Experimental results

compound	diffusion prefactor D0 (experimental) [cm²/s]
Ca0.16Zr0.84O1.84 (for Zr)	1.97
Fe (for Nb, 1210 to 1604 K)	0.83
Co0.0525Ni0.9475 (polycrystal, for C, 873 to 1173 K)	0.4
Ca0.95Na0.05Al1.95Si2.05O8 (plagioclase, for Mg, along b)	0.00071
PrPO4 (P21/c, monazite, 3He, synthetic, for He)	8960
Sb (for Sb, in the basal plane)	0.1
Nb (Im-3m, bcc, below 250 K, for H)	9e-05
ZrC0.85 (for C, 2473 to 3073 K)	56.4
Ge (low dopant concentration, for Al)	160
Ag (Fm-3m, fcc, for Ag)	0.04
Nb (for V)	2.9
PbTe (p-type, for Sb, 773 to 1073 K)	0.049